Measurements on TbCo4B (P6/mmm, CeCo4B type) yield a Curie temperature of 455 K.
By experiment, one obtains for NdOs2 (P63/mmc, MgZn2 type) a Curie temperature of 23 K.
Measurements on Mn1.77Sn (P63/mmc, Ni2In type) yield a Curie temperature of 263 K.
Measurements on Fe(Rh0.879Ir0.121)1.08 yield a Curie temperature of 613 K.
Measurements on EuRu4Sb12 (Im-3, filled skutterudite) yield a Curie temperature of 4 K.
Measurements on SrFe7.2Al4.8O19 yield a Curie temperature of 523 K.
By experiment, one obtains for CuFe2O4 (inverse spinel) a Curie temperature of 728 K.
Measurements on SrCr3.2Fe8.8O19 (P63/mmc, magnetoplumbite, crystal-oriented sample, magnetization parallel to c, along c) yield a Curie temperature of 584.4 K.
By experiment, one obtains for Mn3O4 (film, electrodeposited, Zn-containing film with Mn/(Zn+Mn) = 0.95) a Curie temperature of 38 K.
Measurements on FeGe (P213, cubic B20) yield a Curie temperature of 275.5 K.
By experiment, one obtains for GdN (Fm-3m, NaCl type) a Curie temperature of 72 K.
By experiment, one obtains for Fe3GeTe2 (bulk, approximate) a Curie temperature of 200 K.
Measurements on La0.1Bi0.9MnO3 (bulk, approximate) yield a Curie temperature of 95 K.
By experiment, one obtains for Cu2MnSn (Heusler) a Curie temperature of 530 K.
By experiment, one obtains for Co (bulk) a Curie temperature of 1400 K.
By experiment, one obtains for Pt1.01Mn0.99Sb (slow-cooled) a Curie temperature of 582 K.
By experiment, one obtains for LuFeAl (P63/mmc, MgZn2 type) a Curie temperature of 39 K.
Measurements on Co21Sn2B6 yield a Curie temperature of 425 K.
By experiment, one obtains for Tb (helical to ferromagnetic) a Curie temperature of 220 K.
Measurements on Ti2FeRh5B2 (P4/mbm, approximate) yield a Curie temperature of 208 K.
Measurements on Co2TiO4 (inverse spinel, ferrimagnetic Néel temperature, from susceptibility peak) yield a Curie temperature of 47 K.
By experiment, one obtains for Cd0.7Fe1.3SnS4 (Fd-3m, spinel) a Curie temperature of 123 K.
Measurements on Nd3Fe3.75Sc1.25O12 (approximate) yield a Curie temperature of 200 K.
By experiment, one obtains for Tb3Co11B4 (P6/mmm) a Curie temperature of 430 K.